Values from experiment

Fe2O3 (R-3c, α, hematite, 298.15 K) | lab-measured | heat capacity 103.8 J/(mol K)
Pt | lab-measured | heat capacity 26.1 J/(mol K)
Fe (mean value, about room temperature to 100 C) | lab-measured | heat capacity 26.6 J/(mol K)
Zn (293 K) | lab-measured | heat capacity 25.1 J/(mol K)
AlBr3 (298 K) | lab-measured | heat capacity 100.5 J/(mol K)
As (291 K) | lab-measured | heat capacity 24.67 J/(mol K)
SiO2 (quartz, 300 K) | lab-measured | heat capacity 44.76 J/(mol K)
ZnCO3 (R-3c, smithsonite, 298 K) | lab-measured | heat capacity 79.71 J/(mol K)